{"formula": "BeO", "source": "experimental", "melting point [°C]": 2575}
{"formula": "Sc (P63/mmc, hcp)", "source": "experimental", "melting point [°C]": 1541}
{"formula": "Rb", "source": "experimental", "melting point [°C]": 39}
{"formula": "P2O5 (orthorhombic)", "source": "experimental", "melting point [°C]": 563}
{"formula": "Nd2O2S", "source": "experimental", "melting point [°C]": 1990}
{"formula": "ReSi2 (congruent)", "source": "experimental", "melting point [°C]": 1980}
{"formula": "Au0.561Ag0.439", "source": "experimental", "melting point [°C]": 1028}
{"formula": "V2O3", "source": "experimental", "melting point [°C]": 1970}
{"formula": "SnO2", "source": "experimental", "melting point [°C]": 2000}
{"formula": "Pb2Te3O8 (congruent)", "source": "experimental", "melting point [°C]": 595}
{"formula": "NiAs (niccolite)", "source": "experimental", "melting point [°C]": 962}
{"formula": "Ag4Sn (P63/mmc, Mg type (hP2))", "source": "experimental", "melting point [°C]": 724}